Measured properties

Q: What density has been measured for MgO (ceramic, typical specific gravity)?
A: 3.6 g/cm³.

Q: What density has been measured for NiIn2S4 (Fd-3m, spinel)?
A: 4.794 g/cm³.

Task: give the experimental result for Ba7Al4Sb9 (orthorhombic, calculated from the unit cell).
Answer: density 5.14 g/cm³

Q: What density has been measured for Na10Co5Sn5S20(H2O)6 (triclinic, calculated from X-ray cell, 203 K)?
A: 2.81 g/cm³.